Reported measurements

## SiO2 (C2/c, coesite, 298 K)
Experimental results
formation enthalpy: -906.31 kJ/mol

## Hg2F2
Experimental results
formation enthalpy: -485 kJ/mol

## Co5As2
Experimental results
formation enthalpy: -111.3 kJ/mol

## CsClO3 (hexagonal)
Experimental results
formation enthalpy: -407 kJ/mol

## ZrN (298.15 K)
Experimental results
formation enthalpy: -365.3 kJ/mol

## PbMoO4 (298.15 K)
Experimental results
formation enthalpy: -1051.9 kJ/mol

## PbTe
Experimental results
formation enthalpy: -69.5 kJ/mol

## MgCO3 (R-3c, magnesite, 298 K)
Experimental results
formation enthalpy: -1096 kJ/mol

## CeF3(H2O)
Experimental results
formation enthalpy: -1977 kJ/mol

## Cr3S4 (brezinaite, 298.15 K)
Experimental results
formation enthalpy: -599.2 kJ/mol

## YC2 (298 K)
Experimental results
formation enthalpy: -105 kJ/mol

## TiO2 (I41/amd, anatase, 298 K)
Experimental results
formation enthalpy: -933.03 kJ/mol

## CoSO4 (Pnma, 298 K)
Experimental results
formation enthalpy: -867.9 kJ/mol

## (NH4)2HPO4
Experimental results
formation enthalpy: -1572 kJ/mol

## Al3Ni (ε, 298 K)
Experimental results
formation enthalpy: -152 kJ/mol

## CaC2 (298 K)
Experimental results
formation enthalpy: -63 kJ/mol

## TiF4 (amorphous, 298 K)
Experimental results
formation enthalpy: -1649.3 kJ/mol

## B10H14 (298.15 K)
Experimental results
formation enthalpy: -45.2 kJ/mol

## ZnSe (α, third-law evaluation, 298.15 K)
Experimental results
formation enthalpy: -170.5 kJ/mol

## TiB2 (298 K)
Experimental results
formation enthalpy: -328 kJ/mol

## Na2WO4
Experimental results
formation enthalpy: -1547 kJ/mol

## Mn3(PO4)2 (amorphous, 298 K)
Experimental results
formation enthalpy: -3076.5 kJ/mol

## SiO2 (P42/mnm, stishovite, assessed from experimental data, 298 K)
Experimental results
formation enthalpy: -864 kJ/mol

## Pb3(PO4)2 (hexagonal)
Experimental results
formation enthalpy: -2655 kJ/mol

## UO2.3333 (β, assessed value, shifted 1 kJ/mol for phase stability, 298.15 K)
Experimental results
formation enthalpy: -1141 kJ/mol

## Fe4N (298 K)
Experimental results
formation enthalpy: -10.9 kJ/mol

## CdO (298 K)
Experimental results
formation enthalpy: -258 kJ/mol

## AgNO3 (298 K)
Experimental results
formation enthalpy: -123.22 kJ/mol

## RbO2 (298 K)
Experimental results
formation enthalpy: -289 kJ/mol

## CaSiO3 (wollastonite, 298.15 K)
Experimental results
formation enthalpy: -1635.2 kJ/mol

## LiBO2 (monoclinic, 298 K)
Experimental results
formation enthalpy: -1019.2 kJ/mol

## Na3AlF6 (cryolite, 298.15 K)
Experimental results
formation enthalpy: -3283 kJ/mol